| Crystal | E_g (eV) |
|---|---|
| Cu₂Ga₄Te₇ | 1.04 |
| CsBi₄Te₆ | 0.1 |
| MgTe | 3.5 |
| RuTe₂ | 0.25 |
| TeI (α) | 1.32 |
| Hg₃In₂Te₆ | 0.72 |
| Ge₃₀P₁₆Te₈ | 0.62 |
| HgIn₂Te₄ | 0.86 |
| PtTh | 0 |
| Sn₃Th | 0 |